CuInTe2 (along c) was studied experimentally, and its hole mass equals 0.66 m_e.

PbSe (longitudinal) was studied experimentally, and its hole mass equals 0.068 m_e.

GaSb (averaged) was studied experimentally, and its hole mass equals 0.5 m_e.

Ge was studied experimentally, and its hole mass equals 0.32 m_e.

As measured, GaAs (approximate, near k = 0, heavy holes, 300 K) is found to have a hole mass of 0.5 m_e.

As measured, GaN (P63mc, wurtzite, A valence band, approximate) is found to have a hole mass of 0.8 m_e.

In0.98Mn0.02As (film, cyclotron mass at 37.5 T in quantum limit, not band-edge mass, 121 K) was studied experimentally, and its hole mass equals 0.037 m_e.

Ge (Fd-3m, diamond, heavy holes, 300 K) was studied experimentally, and its hole mass equals 0.3 m_e.

SnS (Pnma, orthorhombic, in the basal plane) was studied experimentally, and its hole mass equals 0.2 m_e.

C (Fd-3m, diamond, 300 K) was studied experimentally, and its hole mass equals 1.1 m_e.

GaSb (cubic (Td), heavy holes) was studied experimentally, and its hole mass equals 0.35 m_e.

As measured, CdS (P63mc, wurtzite, longitudinal) is found to have a hole mass of 5 m_e.

As measured, InSb (zincblende, heavy hole, along [110], 20 K) is found to have a hole mass of 0.42 m_e.

As measured, GaSb (F-43m, zinc-blende, light holes) is found to have a hole mass of 0.045 m_e.

As measured, InP (F-43m, zincblende, B parallel to [100], heavy holes, 110 K) is found to have a hole mass of 0.56 m_e.

As measured, GaSb (F-43m, sphalerite) is found to have a hole mass of 0.39 m_e.

GaAs (averaged mass) was studied experimentally, and its hole mass equals 0.47 m_e.

As measured, Ge (single scalar value) is found to have a hole mass of 0.37 m_e.

As measured, PbSe (L valleys, longitudinal, 298 K) is found to have a hole mass of 0.095 m_e.

InSb (band curvature mass, heavy holes, 298 K) was studied experimentally, and its hole mass equals 0.4 m_e.

As measured, PbSe (Fm-3m, cubic, transverse) is found to have a hole mass of 0.034 m_e.

Cd3As2 (2e+18 carriers per cm³, from reduced mass and conduction band mass, heavy holes) was studied experimentally, and its hole mass equals 0.12 m_e.

As measured, InAs (zinc blende) is found to have a hole mass of 0.33 m_e.

As measured, Si (averaged over directions, heavy holes, 4 K) is found to have a hole mass of 0.5 m_e.

As measured, CuCl is found to have a hole mass of 2 m_e.

As measured, InP (conductivity) is found to have a hole mass of 0.3 m_e.

As measured, InP (magnetic field parallel to [111], heavy holes, 110 K) is found to have a hole mass of 0.6 m_e.

Ge (approximate, averaged over direction, light holes) was studied experimentally, and its hole mass equals 0.04 m_e.

HgTe (approximate, bulk, heavy holes) was studied experimentally, and its hole mass equals 0.4 m_e.

AlSb (F-43m, zincblende, light holes, 300 K) was studied experimentally, and its hole mass equals 0.11 m_e.

PbS (low temperature, transverse) was studied experimentally, and its hole mass equals 0.075 m_e.

Cd4Sb3 (β, monoclinic) was studied experimentally, and its hole mass equals 0.35 m_e.